Mg0.676Fe0.521Al1.773Ti0.018O4 (Fd-3m, spinel, vs room-temperature alpha-iron; Fe3+, smaller-area doublet, for Fe, 150 K) by measurement -> isomer shift 0.36 mm/s
Te(OH)6 (against 125I/Cu, for Te, 80 K) by measurement -> isomer shift -0.98 mm/s
FeOOH (lepidocrocite, relative to Fe foil, for Fe, 4.2 K) by measurement -> isomer shift 0.47 mm/s
Li0.5Fe0.05Ta0.95S2 (P-3m1, powder, 1T, relative to Fe metal; doublet 2 of 2, high-spin Fe2+, for Fe, 298 K) by measurement -> isomer shift 0.74 mm/s
FeIn2S4 (against metallic Fe; octahedral Fe2+, for Fe, 298 K) by measurement -> isomer shift 0.88 mm/s
Y2BaZnO5 (powder, against alpha-Fe; dilute Fe dopant, signal of 51% area, for Fe) by measurement -> isomer shift 0.16 mm/s
Ta (relative to alpha-Fe; dilute 57Fe source atoms in this host, sign converted to absorber convention, for Fe, 298 K) by measurement -> isomer shift 0.033 mm/s
ErFe4B (against alpha-Fe, 6i site, for Fe, 77 K) by measurement -> isomer shift -0.04 mm/s
AuBr3 (relative to 197Pt/Pt source, liquid helium temperature, for Au) by measurement -> isomer shift 0.2 mm/s
Ba(Sn(OH)3)2(H2O)2 (relative to alpha-Sn, for Sn) by measurement -> isomer shift 0.34 mm/s
EuSe (against EuF3, for Eu) by measurement -> isomer shift -13.2 mm/s
Cu6Fe2SnS8 (mawsonite, against SnO2; tetrahedral Sn4+, for Sn, 298 K) by measurement -> isomer shift 1.46 mm/s